Researchers measured BaSO4 (single value) and found that its refractive index is 1.637.

Researchers measured Ge (at 3000 nm, 298 K) and found that its refractive index is 4.0449.

Researchers measured Si (at 589 nm) and found that its refractive index is 3.969.

Researchers measured SiO2 (amorphous, high-purity fused silica) and found that its refractive index is 1.458.

Researchers measured FeSiO3 (P21/c, at 589 nm, clinoferrosilite, greatest principal value) and found that its refractive index is 1.792.

When Ag3SbS3 (at 10600 nm, along c, 293 K) is measured, the refractive index is 2.61.

Researchers measured Si (at 40000 nm) and found that its refractive index is 3.4199.

When Al2SiO4F2 (Pnma, at 589 nm, topaz, greatest principal value) is measured, the refractive index is 1.617.

Researchers measured Al12(SO4)5(OH)26(H2O)20 (at 589 nm, zaherite, poorly crystalline, very fine-grained) and found that its refractive index is 1.498.

Researchers measured LiNbO3 (at 579 nm, doped with 5 mol% MgO, Li/Nb = 0.97, in the basal plane) and found that its refractive index is 2.298.

Researchers measured Cr (at 400 nm, 298 K) and found that its refractive index is 2.0135.

When RbSc(SO4)2 (at 589 nm, greatest principal value) is measured, the refractive index is 1.553.

Researchers measured InSb (F-43m, zinc blende) and found that its refractive index is 4.02.

When Fe2O3 (at 589 nm, haematite, mean value) is measured, the refractive index is 3.

When Si (mean over 1.1-6.5 and 33-150 um) is measured, the refractive index is 3.4.

Researchers measured Ca2SiO4 (at 589 nm, β (larnite), greatest principal value) and found that its refractive index is 1.73.

Researchers measured BN (at 589 nm, hexagonal graphite-type, in the basal plane) and found that its refractive index is 2.08.

Researchers measured Ta2O5 (film, at 550 nm) and found that its refractive index is 2.16.

When Na0.702Ca0.298Al1.298Si2.702O8 (at 589 nm, plagioclase (oligoclase), high-temperature, least principal value) is measured, the refractive index is 1.5437.

When Gd2SiO5 (P21/c, monoclinic P21/c) is measured, the refractive index is 1.85.

When GaAs (at 299792 nm, at 1 THz) is measured, the refractive index is 3.55.

Researchers measured Cs2Zn(SO4)2(H2O)6 (at 434 nm, least principal value) and found that its refractive index is 1.5125.

When TiO2 (P42/mnm, rutile, in air) is measured, the refractive index is 2.7.

When AgGaS2 (I-42d, at 10000 nm, in the basal plane) is measured, the refractive index is 2.3548.

When Ca2Mn(AsO4)2(H2O)2 (P21/c, at 589 nm, brandtite, middle principal value) is measured, the refractive index is 1.711.

Researchers measured H8NH4Fe3(PO4)6(H2O)6 (at 589 nm, greatest principal value) and found that its refractive index is 1.591.

Researchers measured ZnO (P63mc, wurtzite, 298 K) and found that its refractive index is 2.008.

Researchers measured TiO2 (at 2500 nm, in the basal plane) and found that its refractive index is 2.387.

Researchers measured SiO2 (at 7000 nm, quartz, in the basal plane, 291 K) and found that its refractive index is 1.167.

Researchers measured CdSe and found that its refractive index is 2.6.

Researchers measured K4Th(SO4)4(H2O)2 (least principal value) and found that its refractive index is 1.54.

When Cs2Cd(SO4)2(H2O)6 (at 434 nm, monoclinic, least principal value) is measured, the refractive index is 1.5081.